Researchers measured Na2HPO3(H2O)5 (at 589 nm, orthorhombic, middle principal value) and found that its refractive index is 1.443. Researchers measured Co(NO3)2(H2O)6 (at 589 nm, greatest principal value) and found that its refractive index is 1.52. When Zn (at 633 nm) is measured, the refractive index is 3.54. Researchers measured Hg(CN)2 (I-42d, at 589 nm, along c) and found that its refractive index is 1.492. Researchers measured AlN (at 589 nm, hexagonal, in the basal plane) and found that its refractive index is 2.13. Researchers measured Na3AlF6 (at 589 nm, α, cryolite, least principal value) and found that its refractive index is 1.3385. Researchers measured Ca2Mg5Si8O22(OH)2 (at 589 nm, tremolite, natural mineral, greatest principal value) and found that its refractive index is 1.6266. When Te (n_infinity, electronic long-wavelength limit, in the basal plane) is measured, the refractive index is 4.778.